As measured, As4S4 (P21/c, at 540 nm, realgar) is found to have a reflectance of 22.4 %.

As measured, Cu (film, at 600 nm) is found to have a reflectance of 84.3 %.

Te (at 580 nm, tellurium, R2 of bireflectance pair, polished section) was studied experimentally, and its reflectance equals 68.2 %.

FeTe2 (Pnnm, at 700 nm, frohbergite, R2, higher of bireflectance pair) was studied experimentally, and its reflectance equals 58.5 %.

As measured, C (at 10000 nm, graphite) is found to have a reflectance of 59 %.

As measured, CuAgSe (at 640 nm, eucairite, R1, polished section) is found to have a reflectance of 34.4 %.

As measured, Cu3BiS3 (P212121, at 640 nm, wittichenite, R2, maximum polarisation) is found to have a reflectance of 35.2 %.

PtAs2 (at 540 nm, sperrylite) was studied experimentally, and its reflectance equals 55.5 %.

As measured, Ag2SnFeS4 (at 480 nm, hocartite, apparent extraordinary R'e, section not exactly along c) is found to have a reflectance of 22.6 %.

FeO(OH) (goethite, white light (3050 K source), relative to pyrite 54.5%, mean over orientations, 298 K) was studied experimentally, and its reflectance equals 17.3 %.

As measured, Mo (at 124 nm) is found to have a reflectance of 25 %.

As measured, Ag (film, at 10000 nm, coated plane mirror, directional-hemispherical) is found to have a reflectance of 99.5 %.

Cr (at 700 nm, polished surface, 293 K) was studied experimentally, and its reflectance equals 57 %.

As measured, Cr (at 12398 nm) is found to have a reflectance of 95.5 %.

CuFe2S3 (at 700 nm, cubanite, minimum) was studied experimentally, and its reflectance equals 43 %.

As measured, Pd11Sb2As2 (Fd-3m, at 580 nm, isomertieite, polished section) is found to have a reflectance of 57.4 %.

As measured, TiO2 (P42/mnm, at 600 nm, rutile, maximum) is found to have a reflectance of 23 %.

As measured, Ag (at 650 nm, polished surface) is found to have a reflectance of 95 %.

FeSbS (at 400 nm, gudmundite, mean over grains, unpolarised light, in air) was studied experimentally, and its reflectance equals 47.5 %.

Cu (film, at 650 nm, freshly evaporated opaque film) was studied experimentally, and its reflectance equals 96.6 %.

LiF (at 620 nm) was studied experimentally, and its reflectance equals 3 %.

As measured, Al (film, at 1500 nm, coated plane mirror, directional-hemispherical) is found to have a reflectance of 96.6 %.

As measured, NiSb (P63/mmc, at 470 nm, breithauptite, in the basal plane) is found to have a reflectance of 45.5 %.

As measured, Au (film, at 400 nm, coated plane mirror, directional-hemispherical) is found to have a reflectance of 38 %.

Co0.5Fe0.5AsS (at 546 nm, glaucodot, R1 orientation, in air) was studied experimentally, and its reflectance equals 50.2 %.

As measured, Cu2O (Pn-3m, at 1000 nm, cuprite, natural mineral, polished section, mean value) is found to have a reflectance of 20.7 %.

CaWO4 (scheelite, visible light) was studied experimentally, and its reflectance equals 10 %.

As measured, RuS2 (Pa-3, at 580 nm, laurite) is found to have a reflectance of 39 %.

As measured, Ba (at 4000 nm, smooth surface, 298 K) is found to have a reflectance of 71 %.

Ag (film, at 500 nm) was studied experimentally, and its reflectance equals 97.7 %.

Ag (at 1060 nm, listed for 0.9-1.1 um band) was studied experimentally, and its reflectance equals 96.4 %.

MnO2 (P42/mnm, at 400 nm, pyrolusite, unpolarised light, mean over natural mineral samples) was studied experimentally, and its reflectance equals 28.8 %.